{"formula": "CaCO3 (R-3c, calcite, 300 K)", "source": "experimental", "Grüneisen parameter": 0.624}
{"formula": "Ar (solid, approximate, at the melting point, 80 K)", "source": "experimental", "Grüneisen parameter": 2.4}
{"formula": "Mg2SiO4 (Fd-3m, spinel, thermal gamma from thermochemical data)", "source": "experimental", "Grüneisen parameter": 1.2}
{"formula": "Sr", "source": "experimental", "Grüneisen parameter": 0.9}